| compound | unit cell, measured |
|---|---|
| BaTiO3 (tetragonal perovskite, 373 K) | a = 4 Å, c = 4.02 Å |
| LiCaNiF6 (P-31c, LiCaAlF6 type) | a = 5.06 Å |
| ZnPS3 | a = 5.97 Å, b = 10.34 Å, c = 6.76 Å |
| NaPuF4 (P-62m, hexagonal) | a = 6.12 Å, c = 3.75 Å |
| PrO2 (Fm-3m, fluorite, 298 K) | a = 5.39 Å |
| Co3Nb (Fd-3m, C15, 298 K) | a = 6.72 Å |
| Fe2Si7U3 | a = 4.02 Å, b = 24.37 Å, c = 4.03 Å |
| Fe2O3 (powder, maghemite) | a = 8.35 Å |
| Br (Cl type) | a = 6.68 Å, b = 4.49 Å, c = 8.74 Å |
| Zr0.2Hf0.8SiO4 (I41/amd, zircon) | a = 6.58 Å |
| PdO2 (P42/mnm, rutile) | a = 4.48 Å, c = 3.1 Å |
| NaAl(PO4)F (lacroixite, monoclinic) | c = 6.88 Å |
| Bi24Fe2O39 (I23) | a = 10.18 Å |
| RbHg(CN)2Cl(H2O) | a = 4.42 Å, b = 19.04 Å, c = 8.84 Å |
| Mg2Ni (P6222, polycrystal, hexagonal Mg2Ni, microcrystalline) | a = 5.22 Å, c = 13.3 Å |
| FeCr2Se4 (monoclinic, NiAs-related) | a = 6.27 Å |